Laboratory data

[measured] Pb2SiO4 (at 589 nm, greatest principal value): refractive index = 2.18
[measured] CaF2 (at 7000 nm): refractive index = 1.368
[measured] BaF2 (at 546 nm, 308 K): refractive index = 1.4753
[measured] (NH4)0.895K0.105NaSO4(H2O)2 (at 589 nm, lecontite, natural mineral, NH4/K about 8.5, greatest principal value): refractive index = 1.453
[measured] Zn3(PO4)2(H2O)4 (at 589 nm, o- form, greatest principal value): refractive index = 1.599
[measured] Ga2O3: refractive index = 1.93
[measured] Na6Mg(B6O7(OH)6)4(H2O)10 (P21/c, at 589 nm, rivadavite, least principal value): refractive index = 1.47
[measured] GaSb (F-43m, at 1700 nm, zincblende, approximate, near band-gap wavelength): refractive index = 4
[measured] SnO2 (approximate): refractive index = 2
[measured] Ca2B6O11(H2O)13 (at 589 nm, inyoite, greatest principal value): refractive index = 1.516
[measured] K4P2O7 (at 589 nm, in the basal plane): refractive index = 1.495
[measured] ZrSiO4 (I41/amd, at 589 nm, zircon, along c, 298 K): refractive index = 1.968
[measured] CsI (at 10600 nm): refractive index = 1.739
[measured] SrCoF4 (at 589 nm, least principal value): refractive index = 1.477
[measured] ZnSe (at 588 nm): refractive index = 2.66
[measured] AlAs (at 4500 nm): refractive index = 2.865
[measured] MgHPO4(H2O)7 (at 589 nm, phosphorroesslerite, least principal value): refractive index = 1.477
[measured] K0.421Na0.523Ca0.056Al1.056Si2.944O8 (at 589 nm, anorthoclase, greatest principal value): refractive index = 1.5317
[measured] KClO3 (P21/m, greatest principal value): refractive index = 1.524
[measured] NaAlSiO4 (at 589 nm, carnegieite (triclinic), least principal value): refractive index = 1.509
[measured] SrCl2(H2O)2 (C2/c, at 589 nm, monoclinic, greatest principal value): refractive index = 1.6172
[measured] Na2HPO4(H2O)7 (at 535 nm, least principal value): refractive index = 1.4437
[measured] MgF2 (polycrystal, infrared, near transmission peak): refractive index = 1.3
[measured] ZnS (P63mc, at 589 nm, wurtzite, single listed value): refractive index = 2.35